Ni (Fm-3m, fcc, 298 K) was studied experimentally, and its unit cell equals a = 3.5 Å.
As measured, Ba1.89Eu0.11Si5N8 is found to have a unit cell of a = 5.77 Å, b = 6.95 Å, c = 9.38 Å.